Measured properties

By experiment, one obtains for Ru11B8 (orthorhombic, theoretical density) a density of 10.69 g/cm³. By experiment, one obtains for Se (one of two values) a density of 4.82 g/cm³. Measurements on (NH4)2MnCl4(H2O)2 (P42/mnm, K2CuCl4(H2O)2 type, tetragonal) yield a density of 1.906 g/cm³. By experiment, one obtains for Cu(NO3)2(H2O)6 a density of 2.1 g/cm³. Measurements on Ni3(AsO4)2(H2O)8 (annabergite, typical average for mineral) yield a density of 3.07 g/cm³. Measurements on Ba2P2O7 (293 K) yield a density of 3.9 g/cm³. Measurements on ThB4 (tetragonal) yield a density of 8.45 g/cm³. Measurements on BaI2(H2O)2 (C2/c) yield a density of 4.205 g/cm³. Measurements on LaH3 (face-centred cubic) yield a density of 5.36 g/cm³. Measurements on Ca2FeB2(SiO5)2 (homilite, monoclinic, specific gravity of mineral) yield a density of 3.36 g/cm³. By experiment, one obtains for NaHg(CN)2Cl(H2O) (Pbca) a density of 3.32 g/cm³. By experiment, one obtains for CuCl (298 K) a density of 4.14 g/cm³. By experiment, one obtains for PbTe (Fm-3m, NaCl type, X-ray density from lattice constant) a density of 8.25 g/cm³. Measurements on Bi2Sr2CaCu2O8 (Bi-2212, approximate value) yield a density of 6.5 g/cm³. By experiment, one obtains for Na2SO4 (288 to 298 K) a density of 2.69 g/cm³. Measurements on Sb (hexagonal, 293 K) yield a density of 6.69 g/cm³. By experiment, one obtains for SiO2 (tridymite (orthorhombic)) a density of 2.27 g/cm³. By experiment, one obtains for CdTe (F-43m, zincblende) a density of 5.87 g/cm³. Measurements on C60 (Immm, polycrystal, 3D-polymerized body-centred orthorhombic, phase A, quenched from 13 GPa, 820 K) yield a density of 2.5 g/cm³. By experiment, one obtains for Zn (273 K) a density of 7 g/cm³. By experiment, one obtains for FeAsO4(H2O)2 (scorodite, from specific gravity) a density of 3.27 g/cm³. By experiment, one obtains for NH4NO3 (solid, solid (full) density) a density of 1.73 g/cm³. By experiment, one obtains for B4C (ceramic, 99.9% dense, sintered at 2173 K, 298 K) a density of 2.52 g/cm³. Measurements on LaAlO3 (perovskite, from unit-cell volume) yield a density of 6.532 g/cm³.